Experimental results

Ag (273 K) | measured | resistivity 1.48 μΩ cm
Ta (1273 K) | measured | resistivity 54.8 μΩ cm
Rb (bcc) | measured | resistivity 12.1 μΩ cm
Cd (293 K) | measured | resistivity 6.84 μΩ cm
Cu (Fm-3m, fcc) | measured | resistivity 1.724 μΩ cm
Cu0.706Zn0.294 (0% cold work) | measured | resistivity 5.99 μΩ cm
Pb (cubic, 293 K) | measured | resistivity 20.7 μΩ cm
Eu (298 K) | measured | resistivity 91 μΩ cm
Ta (polycrystal, 99.9% pure wire, vacuum annealed at 1000 C, 293 K) | measured | resistivity 13.2 μΩ cm
Bi (annealed, 273 K) | measured | resistivity 108.4 μΩ cm
Mg (polycrystal, 373.2 K) | measured | resistivity 5.6 μΩ cm
As (293 K) | measured | resistivity 31 μΩ cm
Ni0.88W0.12 (film, as electrodeposited, supersaturated solid solution) | measured | resistivity 84 μΩ cm
ZrN0.85 (300 K) | measured | resistivity 28 μΩ cm
Os (ideal part, residual resistivity subtracted, 100 K) | measured | resistivity 1.9 μΩ cm
Fe0.53Ni0.47 (polycrystal, nominal 48% Ni by weight, annealed at about 1000 C) | measured | resistivity 45 μΩ cm
W (1000 K) | measured | resistivity 24.75 μΩ cm
Al (298 K) | measured | resistivity 2.84 μΩ cm
Au0.0054Pd0.9946 (100 K) | measured | resistivity 3.01 μΩ cm
Al (573 K) | measured | resistivity 5.99 μΩ cm
Bi (293 K) | measured | resistivity 116.8 μΩ cm
Pt0.958W0.042 (4 wt% W alloy, 293 K) | measured | resistivity 36 μΩ cm
MgCu2 | measured | resistivity 5.15 μΩ cm
Pr (298 K) | measured | resistivity 70 μΩ cm
W (1000 K) | measured | resistivity 24.43 μΩ cm
Pt0.798Ir0.202 (Pt-20 wt% Ir, 293 K) | measured | resistivity 32 μΩ cm
Ag0.397Pd0.603 (350 K) | measured | resistivity 42.3 μΩ cm
Zn (polycrystal, wrought, 293 K) | measured | resistivity 5.9 μΩ cm
Zn (polycrystal, hcp, 293 K) | measured | resistivity 5.916 μΩ cm
Ga (electrical conductivity, 298 K) | measured | resistivity 15.2 μΩ cm
Ca12Al14O32 (C12A7 electride, conductivity, floating-zone crystal, electron-doped, 298 K) | measured | resistivity 1230 μΩ cm
CoSi2 (film, typical value for thermally formed silicide) | measured | resistivity 15 μΩ cm